Experimental results

Researchers measured GaN (film, 1e+18 carriers per cm³, n-type, HVPE film on sapphire, Hall, 300 K) and found that its electron mobility is 369 cm²/(V s).